By experiment, one obtains for Ba2FeWO6 (I4/m, rock-salt-ordered double perovskite) a unit cell of a = 5.745 Å, c = 8.02 Å. Measurements on Sr2Co2O5 (brownmillerite) yield a unit cell of a = 5.464 Å, b = 15.649 Å, c = 5.567 Å. By experiment, one obtains for K2.4Ga2.4Si1.6S8 (tetragonal) a unit cell of a = 7.891 Å, c = 5.866 Å. By experiment, one obtains for SiC (P63mc, 4H, 108 K) a unit cell of a = 3.085 Å, c = 10.089 Å. Measurements on BaCdFeF7 (BaMnGaF7 type) yield a unit cell of a = 13.852 Å, b = 5.39 Å, c = 15.023 Å. Measurements on K2Zn5Fe4(SO4)12(H2O)18 (Fd-3c, zincovoltaite) yield a unit cell of a = 27.18 Å. Measurements on PuO2 (Fm-3m, fluorite) yield a unit cell of a = 5.386 Å. Measurements on Fe3B (tetragonal) yield a unit cell of a = 8.674 Å, c = 4.313 Å.